ZrB2 (ceramic, hot-pressed commercial product, ZrB2 main component, density 5.80 g/cm3) | measured | Vickers hardness 1600 kgf/mm²
Pt0.9289Cr0.0711 (polycrystal, solution treated and water quenched) | measured | Vickers hardness 113 kgf/mm²
ZrN (film, 200 gf load, indent measured optically, 11 um reactively sputtered coating) | measured | Vickers hardness 2358 kgf/mm²
Gd | measured | Vickers hardness 37 kgf/mm²
Cu (film, electroplated copper test block, 25 gf load) | measured | Vickers hardness 113.3 kgf/mm²
Cr (Im-3m, bcc) | measured | Vickers hardness 200 kgf/mm²
NbC (Fm-3m, B1 (NaCl)) | measured | Vickers hardness 2150 kgf/mm²
NH4ClO4 (solid, approximate, crystals fracture easily) | measured | Vickers hardness 13 kgf/mm²
CaSO4(H2O)2 (gypsum (selenite)) | measured | Vickers hardness 60 kgf/mm²
TiN0.97 (film, reactively sputtered at 0.10 mTorr N2, 50 gf load, 298 K) | measured | Vickers hardness 3220 kgf/mm²
ZrBe13 | measured | Vickers hardness 1650 kgf/mm²
PbS (Fm-3m, NaCl type) | measured | Vickers hardness 92 kgf/mm²